## Pb (near STP)
Lab-measured results
density: 11.342 g/cm³

## P (δ, face-centred orthorhombic)
Lab-measured results
density: 2.69 g/cm³

## Rb2Pt(CN)4(H2O)1.5 (C2/c)
Lab-measured results
density: 3.18 g/cm³

## Cd3N2 (cubic)
Lab-measured results
density: 7.67 g/cm³

## CaAl2Si2O8 (triclinic)
Lab-measured results
density: 2.77 g/cm³

## BaBe(PO4)F (P1, babefphite, measured specific gravity, natural mineral)
Lab-measured results
density: 4.31 g/cm³

## Al(OH)3 (gibbsite, 298 K)
Lab-measured results
density: 2.42 g/cm³

## KFe(SO4)2(H2O)12 (alum)
Lab-measured results
density: 1.806 g/cm³

## AlAs
Lab-measured results
density: 3.72 g/cm³

## GeO2 (amorphous, fused germania)
Lab-measured results
density: 3.604 g/cm³

## SiC (ceramic, technical ceramic)
Lab-measured results
density: 3.1 g/cm³

## Na2Ga2SnS6 (β, monoclinic)
Lab-measured results
density: 2.818 g/cm³

## NaI (Fm-3m)
Lab-measured results
density: 3.668 g/cm³

## La2Ga0.33SbS5 (tetragonal)
Lab-measured results
density: 5.104 g/cm³

## BaYb2Se4 (Pnma, CaFe2O4 type)
Lab-measured results
density: 6.86 g/cm³

## Pb2GeSe4 (α, monoclinic, calculated from X-ray cell)
Lab-measured results
density: 6.74 g/cm³

## Hg2(SCN)2
Lab-measured results
density: 5.318 g/cm³

## Pd2SnCu (Pmmm, cabriite)
Lab-measured results
density: 11.1 g/cm³

## Na2MgAlF7 (weberite)
Lab-measured results
density: 2.96 g/cm³

## TiVNbMoTaW (bcc)
Lab-measured results
density: 11 g/cm³

## KOCN (I4/mcm, tetragonal)
Lab-measured results
density: 2.056 g/cm³

## CsHF2 (tetragonal, 298 K)
Lab-measured results
density: 3.86 g/cm³

## Mg2Al4O6SiO4 (sapphirine)
Lab-measured results
density: 3.464 g/cm³

## NH4Cl (sal ammoniac)
Lab-measured results
density: 1.527 g/cm³